Values from experiment

- Al (fitted to room-temperature data, calorimetric, 298 K): Debye temperature (lab-measured) 390 K
- La0.78Ga0.22 (amorphous): Debye temperature (lab-measured) 109 K
- LiIO3 (hexagonal, Hill average of single-crystal elastic constants, elastic, 298 K): Debye temperature (lab-measured) 311.2 K
- Y2O2SO4 (powder, common value for Y, La, Eu compounds, ±50 K, calorimetric): Debye temperature (lab-measured) 360 K
- Mo (bcc): Debye temperature (lab-measured) 425 K
- Li2WO4 (effective value at W site, anhydrous): Debye temperature (lab-measured) 172 K
- Ag (Fm-3m, fcc): Debye temperature (lab-measured) 223 K
- Cs: Debye temperature (lab-measured) 38 K
- Al (Fm-3m, fcc, from low-temperature heat capacity, calorimetric): Debye temperature (lab-measured) 423 K
- Pb: Debye temperature (lab-measured) 95 K
- AuSb2 (from 197Au recoil-free fraction): Debye temperature (lab-measured) 152 K
- KBr0.385I0.615 (Fm-3m, rock salt, from room-temperature elastic constants, Hill average, elastic, 300 K): Debye temperature (lab-measured) 142.1 K
- Th: Debye temperature (lab-measured) 163 K
- KMgF3 (Pm-3m, perovskite, from Hill average velocities, elastic, 298 K): Debye temperature (lab-measured) 557 K
- RbCl (Fm-3m, NaCl structure, low-temperature limit, elastic, 0 K): Debye temperature (lab-measured) 168.8 K
- UAl3 (powder, compacted powder, from low-temperature T^3 term, calorimetric): Debye temperature (lab-measured) 378 K